| compound | diffusion prefactor D0 [cm²/s], experimental |
|---|---|
| CsF (polycrystal, for Cs, 753 to 913 K) | 3.1 |
| KAlSi3O8 (for O, 623 to 973 K) | 4.5e-08 |
| Ag (Fm-3m, fcc, for O) | 0.0037 |
| Cu (fcc, for D, 720 to 1200 K) | 0.0073 |
| CsBr (for Br, 688 to 803 K) | 3.9 |
| KCl (for Cd, 620 to 770 K) | 4.7e-05 |
| Fe0.82Cr0.18 (for Fe, 1173 to 1673 K) | 1.34 |
| Fe (Fm-3m, γ (fcc), dilute, for V, 1373 to 1623 K) | 0.28 |